NiMgSb (F-43m, C1_b) | experimental | unit cell a = 6.04 Å
Pr3Ru4Al12 (P63/mmc, Gd3Ru4Al12 type) | experimental | unit cell a = 8.87 Å, c = 9.63 Å
Bi1.6Pb0.4Sr1.35Pr0.65CuO6.27 (ceramic) | experimental | unit cell a = 5.38 Å, b = 5.37 Å, c = 24.35 Å
Cr3C2 | experimental | unit cell a = 5.55 Å
Sm3S2Cl(SiS4) (orthorhombic) | experimental | unit cell a = 12.3 Å, b = 10.29 Å, c = 16.06 Å
Li2O (Fm-3m, antifluorite) | experimental | unit cell a = 4.62 Å
Ce (Im-3m, bcc, high-temperature form, above 730 C) | experimental | unit cell a = 4.12 Å
PbTiO3 (tetragonal perovskite, 298 K) | experimental | unit cell a = 3.9 Å, c = 4.15 Å
InP (cubic) | experimental | unit cell a = 5.87 Å
Cr2Te3 (powder, NiAs type (B8) with vacant Cr sites) | experimental | unit cell a = 3.92 Å, c = 6.04 Å
Nd (h.c.p. (c = 11.799 A), below 862 C, 298 K) | experimental | unit cell a = 3.66 Å, c = 11.8 Å
Na2Ta3S6 (powder, LiNbS2 or KNbSe2 type) | experimental | unit cell a = 3.35 Å, c = 14.54 Å